compound	monoclinic angle β (experimental) [°]
Mn2Ru(CN)6(H2O)8 (monoclinic)	98.8
HfF4	126.1
Pb2NbO2(SeO3)2Cl (monoclinic)	111.75
K8In8Ge5As17 (monoclinic)	105.71
Yb(PO3)3	97.3
AlNbO4	107.63
Fe3Se4 (monoclinic vacancy-ordered NiAs-derived structure)	91.8
Ca2FeOsO6 (rock-salt-ordered double perovskite)	90.03